In the laboratory, Mg3Si2O5(OH)4 (P31m, lizardite 1T) shows a unit cell of a = 5.31 Å, c = 7.31 Å.
In the laboratory, Ga2S3 (F-43m, α, zincblende type) shows a unit cell of a = 5.15 Å.